formula, source, standard entropy [J/(mol K)]
K2PtCl6 (298 K), lab-measured, 333.8
Cu2S (298 K), lab-measured, 120.92
BaCO3 (orthorhombic), lab-measured, 112
"CaF2 (Fm-3m, fluorite, 298 K)", lab-measured, 68.87
"B (R-3m, β-rhombohedral, 298 K)", lab-measured, 5.875
Zn (hexagonal), lab-measured, 42
Fe (300 K), lab-measured, 27.4
SbI3 (298 K), lab-measured, 215.5
"HgCl2 (Pnma, 298.15 K)", lab-measured, 144.5
"CaSO4(H2O)0.5 (β, 298 K)", lab-measured, 134
"Ag3Sb (dyscrasite, 298 K)", lab-measured, 167
"Be (alpha (hcp), 298.15 K)", lab-measured, 9.44